Mo (mostly from very low temperature heat capacity, calorimetric) was studied experimentally, and its Debye temperature equals 450 K.
Zr70Pd30 (amorphous, calorimetric) was studied experimentally, and its Debye temperature equals 180 K.
As measured, Cu (from low-temperature heat capacity, calorimetric) is found to have a Debye temperature of 335 K.
As measured, ZnGeP2 is found to have a Debye temperature of 428 K.
As measured, Ni (fcc, at T near the Debye temperature, diffraction) is found to have a Debye temperature of 400 K.
Mo0.298Re0.288Ru0.361Pd0.010Pt0.043 (hcp) was studied experimentally, and its Debye temperature equals 369 K.
As measured, ZnGeAs2 (I-42d, chalcopyrite) is found to have a Debye temperature of 263 K.
As measured, Ba8Ag5Ge41 (type-I clathrate, from fit to thermal expansion) is found to have a Debye temperature of 263 K.
As measured, NaI (from low-temperature T^3 heat capacity, calorimetric) is found to have a Debye temperature of 164 K.
As measured, Li (calorimetric) is found to have a Debye temperature of 370 K.
MnCl2 (from heat capacity using layer-lattice formula, calorimetric) was studied experimentally, and its Debye temperature equals 327 K.
As measured, AgI (F-43m, zincblende) is found to have a Debye temperature of 134 K.